Laboratory data

Cu (approximate mean value, 273 to 363 K) was studied experimentally, and its linear thermal expansion coefficient equals 17 10⁻⁶/K.
As measured, Ca0.5Sr0.5Zr4P6O24 (298 to 1073 K) is found to have a linear thermal expansion coefficient of 2.1 10⁻⁶/K.
As measured, Cu (298 K) is found to have a linear thermal expansion coefficient of 15.97 10⁻⁶/K.
As measured, CsCl (Pm-3m, B2, 303 to 348 K) is found to have a linear thermal expansion coefficient of 49.5 10⁻⁶/K.